Values from experiment

- CuIn0.6Ga0.4Se2 (film, sputtered, no Na added): unit cell (measured) a = 5.71 Å, c = 11.38 Å
- Ru3Be10 (body-centred cubic): unit cell (measured) a = 11.03 Å
- TiSi2 (orthorhombic): unit cell (measured) a = 8.27 Å
- SrBi2Ta1.8W0.2O9 (ceramic, sintered at 1100 C): unit cell (measured) a = 5.51 Å, b = 5.5 Å, c = 25.04 Å
- Nd5Fe2B6 (R-3m, 298 K): unit cell (measured) a = 5.46 Å
- Cd0.4Zn0.6S (film, cubic, nanocrystalline, about 2 nm crystallites, single broad peak): unit cell (measured) a = 5.54 Å
- PbSiO3 (alamosite): unit cell (measured) a = 12.25 Å, b = 7.06 Å, c = 11.24 Å
- YbS1.7 (P4/nmm, Cu2Sb type): unit cell (measured) a = 3.84 Å, c = 7.75 Å